Values from experiment

As2Se3 (listed as liquidus temperature) | measured | melting point 370 °C
CaCl2(H2O)2 (congruent, metastable, under own vapour pressure) | measured | melting point 175.7 °C
AgGaSe2 (I-42d, chalcopyrite) | measured | melting point 856 °C
TiCo2 (Fd-3m, C15 (MgCu2 type), incongruent) | measured | melting point 1235 °C
BeO (alpha) | measured | melting point 2507 °C
CaMgSi2O6 (C2/c, diopside, incongruent, synthetic, at 1 atm) | measured | melting point 1391.5 °C
CdGa2Te4 (defect chalcopyrite) | measured | melting point 787 °C
NbO (cubic) | measured | melting point 1937 °C
TiO2 (P42/mnm, rutile, in oxygen-rich atmosphere) | measured | melting point 1879 °C
Ga (approximate value) | measured | melting point 29 °C
K2WO4 | measured | melting point 933 °C
AgInS2 (I-42d, chalcopyrite) | measured | melting point 850 °C
BeO | measured | melting point 2585 °C
S7NH (Pnma) | measured | melting point 113.5 °C
FeO (iron-deficient Fe1-xO) | measured | melting point 1368 °C
RbCuTeS3 (incongruent) | measured | melting point 343 °C
BeAl2O4 (Cr-doped (alexandrite)) | measured | melting point 1870 °C
P2O4 (orthorhombic) | measured | melting point 100 °C
NaCl | measured | melting point 820 °C
LaAl4 (β, incongruent) | measured | melting point 1222 °C
Au0.501Pd0.499 | measured | melting point 1426 °C
FeCl3(H2O)6 (C2/m) | measured | melting point 37 °C
Ar (solid) | measured | melting point -189.4 °C
TiO2 (P42/mnm, rutile) | measured | melting point 1912 °C